Pd3Pb2Se2 | experimental | density 10.1 g/cm³
TiB2 (ceramic, hot-pressed) | experimental | density 4.52 g/cm³
K2TeCl6 | experimental | density 2.68 g/cm³
GeO2 (298 K) | experimental | density 4.228 g/cm³
Ca3Al2Si3O12 (grossularite, 298 K) | experimental | density 3.595 g/cm³
FeCl2 (lawrencite) | experimental | density 3.1 g/cm³
Lu2Si2O7 (Ce-doped scintillator) | experimental | density 6.2 g/cm³
Ti (polycrystal, commercially pure, JIS grade 2, 298 K) | experimental | density 4.5 g/cm³
SrCo0.5W0.5O3 (perovskite, from unit-cell volume) | experimental | density 6.871 g/cm³
K2Ca2Cu(SO4)4(H2O)2 (leightonite) | experimental | density 2.95 g/cm³
CoS2 (Pa-3, cattierite, from X-ray cell) | experimental | density 4.82 g/cm³
Sr(La0.5Ta0.5)O3 (perovskite-type) | experimental | density 6.939 g/cm³
K2Zn(CN)4 | experimental | density 1.647 g/cm³
Na2Mg(SO4)2(H2O)4 (P21/c, bloedite, natural, Ischl, especially pure) | experimental | density 2.251 g/cm³
S (monoclinic β, 293 K) | experimental | density 1.96 g/cm³
KSn4(PO4)3 (R3c, X-ray density) | experimental | density 3.999 g/cm³